Laboratory data

In the laboratory, ZrSiO4 (I41/amd, zircon, linear regression of lattice parameter, relative to 0 C, along c, 293 to 1773 K) shows a linear thermal expansion coefficient of 6.7 10⁻⁶/K.
According to lab measurements, Al6Si2O13 (mullite, 298 to 1773 K) has a linear thermal expansion coefficient of 5.6 10⁻⁶/K.
According to lab measurements, La0.6Sr0.4MnO3 has a linear thermal expansion coefficient of 11 10⁻⁶/K.
In the laboratory, Al2O3 (ceramic, 99.9% pure, 298 to 1273 K) shows a linear thermal expansion coefficient of 8 10⁻⁶/K.
In the laboratory, U (Cmcm, orthorhombic α (A20), 293 K) shows a linear thermal expansion coefficient of 13 10⁻⁶/K.
According to lab measurements, Ca2Th(Si8O20) (tetragonal, along c, 873 K) has a linear thermal expansion coefficient of 2.6 10⁻⁶/K.
In the laboratory, Pu (α, 100 K) shows a linear thermal expansion coefficient of 26 10⁻⁶/K.
In the laboratory, SiO2 (β-quartz, along c, 873 to 1073 K) shows a linear thermal expansion coefficient of -1 10⁻⁶/K.
According to lab measurements, Ti5S (293 K) has a linear thermal expansion coefficient of 10 10⁻⁶/K.
According to lab measurements, Ca3Al2(SiO4)3 (Ia-3d, grossularite garnet, specimen 2, 313 K) has a linear thermal expansion coefficient of 6.9 10⁻⁶/K.
According to lab measurements, PbSe (Fm-3m, rock salt, 100 K) has a linear thermal expansion coefficient of 17 10⁻⁶/K.
According to lab measurements, SiO2 (amorphous, bulk) has a linear thermal expansion coefficient of 0.55 10⁻⁶/K.
In the laboratory, NiS (100 K) shows a linear thermal expansion coefficient of 0.03 10⁻⁶/K.
According to lab measurements, YBa2Cu3O7 (orthorhombic, oxygen content 7-delta, along b) has a linear thermal expansion coefficient of 9 10⁻⁶/K.
According to lab measurements, Al (273 to 373 K) has a linear thermal expansion coefficient of 24 10⁻⁶/K.
According to lab measurements, BeO (ceramic) has a linear thermal expansion coefficient of 6.8 10⁻⁶/K.
In the laboratory, Gd3Sc2Ga3O12 (garnet, Nd,Cr-codoped) shows a linear thermal expansion coefficient of 7.5 10⁻⁶/K.
In the laboratory, BaWO4 (I41/a, powder, scheelite, along c, 623 K) shows a linear thermal expansion coefficient of 31 10⁻⁶/K.
In the laboratory, CaHfO3 (873 to 1573 K) shows a linear thermal expansion coefficient of 12 10⁻⁶/K.
In the laboratory, MgO (ceramic, 298 to 1273 K) shows a linear thermal expansion coefficient of 15 10⁻⁶/K.
In the laboratory, V (100 K) shows a linear thermal expansion coefficient of 5.1 10⁻⁶/K.
According to lab measurements, Zr2O(PO4)2 (powder, β, along b, 298 to 1273 K) has a linear thermal expansion coefficient of -3.6 10⁻⁶/K.
In the laboratory, Sc2W3O12 (intrinsic (lattice) value, mean over axes) shows a linear thermal expansion coefficient of -2.2 10⁻⁶/K.
In the laboratory, BeO (ceramic, 673 K) shows a linear thermal expansion coefficient of 8 10⁻⁶/K.